Laboratory data

- Ti (P63/mmc, polycrystal, α, hcp, commercially pure, ASTM Grade 1): Poisson's ratio (measured) 0.34
- AgCl0.391Br0.609 (Fm-3m, rock salt, Hill average of single-crystal constants, 298 K): Poisson's ratio (measured) 0.402
- Ce0.9Fe3.5Co0.5Sb12 (polycrystal, skutterudite, CGSR powder): Poisson's ratio (measured) 0.23
- Al2O3 (ceramic, 99.7% alumina, bulk density 3900 kg/m3): Poisson's ratio (measured) 0.22
- CaMgSi2O6 (diopside, Hill average from single-crystal elastic constants, 298 K): Poisson's ratio (measured) 0.252
- Al (isotropic solid, 298 K): Poisson's ratio (measured) 0.33
- SiC: Poisson's ratio (measured) 0.212
- NdB6 (single-crystal value, equals c12/(c11+c12), along [100], 200 K): Poisson's ratio (measured) 0.134
- Cu (polycrystal, oxygen-free copper): Poisson's ratio (measured) 0.35
- Ti (polycrystal, polycrystalline average): Poisson's ratio (measured) 0.32
- Au (from Voigt-averaged single-crystal elastic constants): Poisson's ratio (measured) 0.412
- Al2O3 (ceramic, dense sintered, <1% foreign phase): Poisson's ratio (measured) 0.2
- Ti (P63/mmc, α (hcp), 293 K): Poisson's ratio (measured) 0.361
- CaSO4 (anhydrite, isotropic polycrystal average): Poisson's ratio (measured) 0.27
- Ni (Fm-3m, fcc): Poisson's ratio (measured) 0.28
- Sm0.58Y0.42S (Fm-3m, NaCl type, along [100]): Poisson's ratio (measured) -0.299
- V (polycrystal, bcc): Poisson's ratio (measured) 0.361
- U (α, sigma21, transverse strain along [100], along [010]): Poisson's ratio (measured) 0.177